Measured properties

compound, source, unit cell
GdCoB4 (298 K), lab-measured, a = 5.887 Å
"Ti0.92Sn0.08 (P63/mmc, αTi, cph (Mg type))", lab-measured, "a = 2.957 Å, c = 4.735 Å"
"Fe3C (cementite, Pbnm setting)", lab-measured, "a = 4.518 Å, b = 5.069 Å, c = 6.736 Å"
"Se3.3S4.7 (gamma-sulfur type, monoclinic, approximate composition)", lab-measured, "a = 8.579 Å, b = 13.405 Å, c = 9.354 Å"
"AlAsO4 (tetragonal, high-pressure phase prepared at 9 GPa and about 900 C)", lab-measured, "a = 4.359 Å, c = 5.637 Å"
"ZrB2 (P6/mmm, C32 (AlB2 type))", lab-measured, "a = 3.169 Å, c = 3.531 Å"
TiAl3, lab-measured, "a = 5.435 Å, c = 8.577 Å"
PtP2 (Pa-3), lab-measured, a = 5.7 Å
"Na12Al12Si12O48(H2O)19 (P63/mmc, LOSOD zeolite)", lab-measured, "a = 12.906 Å, c = 10.541 Å"
"ZnO (Fm-3m, rocksalt, high-pressure phase)", lab-measured, a = 4.275 Å
WP (orthorhombic), lab-measured, "a = 5.717 Å, b = 6.219 Å, c = 3.238 Å"
Zr2PbC (211 MAX phase), lab-measured, "a = 3.38 Å, c = 14.66 Å"
"Li1.7Mn0.85Ni0.15O2.7 (R-3m, powder, α-NaFeO2 type)", lab-measured, "a = 2.85 Å, c = 14.224 Å"
"Ti0.98C0.02 (P63/mmc, A3 (hcp), solubility limit)", lab-measured, "a = 2.967 Å, c = 4.767 Å"
"Mn0.965Ni0.035CoGe (P63/mmc, powder, Ni2In type, 298 K)", lab-measured, "a = 4.087 Å, c = 5.311 Å"
"KNaO (P4/nmm, anti-PbFCl)", lab-measured, "a = 4.002 Å, c = 6.214 Å"